PdNiAs (at 640 nm, majakite) | measured | reflectance 56.7 %
Fe2O3 (maghemite (γ), visible light) | measured | reflectance 25 %
Pb5Sb4S11 (at 700 nm, boulangerite, maximum) | measured | reflectance 37 %
Fe2O3 (maghemite, visible light) | measured | reflectance 23 %